Measured properties

Researchers measured SmCo4B (P6/mmm, CeCo4B type, 298 K) and found that its unit cell is a = 5.078 Å.
Researchers measured Mn5N2 (ζ, hexagonal, nitride formed in nitrided Fe-4.22%Mn alloy) and found that its unit cell is a = 2.813 Å, c = 4.52 Å.
When MgCl2 (chloromagnesite) is measured, the unit cell is a = 3.632 Å, c = 17.795 Å.
When PbCO3 (cerussite) is measured, the unit cell is a = 5.179 Å, b = 8.492 Å, c = 6.141 Å.
When YbNiGa4 (YNiAl4 type) is measured, the unit cell is a = 4.086 Å, b = 15.58 Å, c = 6.615 Å.
When Ce2Fe17C2.5 (R-3m, Th2Zn17 type, C content approximate, 298 K) is measured, the unit cell is a = 8.73 Å, c = 12.56 Å.
When Zr3Fe (orthorhombic, precipitates in Zr-1.2Sn-0.4Fe alloy, about 23 at% Fe) is measured, the unit cell is a = 3.3 Å.
Researchers measured Nb3In (Pm-3n, A15, high-pressure synthesised) and found that its unit cell is a = 5.303 Å.
Researchers measured PdSb (P63/mmc, NiAs type) and found that its unit cell is a = 4.07 Å, c = 5.582 Å.
When In (tetragonal, face-centred tetragonal cell) is measured, the unit cell is a = 4.598 Å, c = 4.946 Å.
When Ba2TaS5 (P63/mmc, powder) is measured, the unit cell is a = 6.926 Å, c = 49.43 Å.
Researchers measured TiPt8 (tI18) and found that its unit cell is a = 8.312 Å, c = 3.897 Å.
Researchers measured ZrH1.92 (ε, face-centred tetragonal cell, in two-phase Zr-Y hydride, 298 K) and found that its unit cell is c = 4.453 Å.
Researchers measured Tl2Ba2Ca3Cu4O12 (I4/mmm) and found that its unit cell is a = 3.85 Å, c = 42.26 Å.
Researchers measured Pb2MnTeO6 (ceramic, cubic) and found that its unit cell is a = 8.06 Å.
Researchers measured Nb3Ge (Pm-3n, film, A15, nearly stoichiometric, epitaxially stabilised by Nb5Ge3) and found that its unit cell is a = 5.14 Å.
Researchers measured BaTiO3 (tetragonal) and found that its unit cell is a = 3.99 Å, c = 4.04 Å.
When CuPt is measured, the unit cell is a = 10.8 Å, c = 12.91 Å.
When Fe(OH)3 (bernalite) is measured, the unit cell is a = 7.544 Å, b = 7.56 Å, c = 7.558 Å.
Researchers measured Fe3Sb2 (NiAs type) and found that its unit cell is a = 4.118 Å, c = 5.18 Å.
Researchers measured BaB6 (Pm-3m, simple cubic CsCl structure) and found that its unit cell is a = 4.269 Å.
Researchers measured Pa (α, tI2, 298 K) and found that its unit cell is a = 3.945 Å, c = 3.242 Å.
When YCu2In (Fm-3m, MnCu2Al type) is measured, the unit cell is a = 6.601 Å.
When HfSi (B27 orthorhombic) is measured, the unit cell is a = 6.853 Å, b = 3.75 Å, c = 5.191 Å.
When CuPb(SO4)(OH)2 (linarite) is measured, the unit cell is b = 5.646 Å.
When MgO (cubic) is measured, the unit cell is a = 4.216 Å.
Researchers measured CaCO3 (aragonite) and found that its unit cell is a = 4.962 Å, b = 7.969 Å, c = 5.743 Å.
When Co2MnSi is measured, the unit cell is a = 5.654 Å.
Researchers measured BaSm0.5Nb0.5O3 (Pm-3m, cubic perovskite) and found that its unit cell is a = 4.248 Å.
When La2(OH)4SO4(H2O)2 (powder) is measured, the unit cell is a = 16.885 Å, b = 3.942 Å, c = 6.436 Å.
Researchers measured Na3CaPSiO7 (clinophosinaite) and found that its unit cell is a = 7.303 Å, b = 12.201 Å, c = 14.715 Å.
Researchers measured La4(GeS2O2)3 (trigonal) and found that its unit cell is a = 16.828 Å, c = 8.414 Å.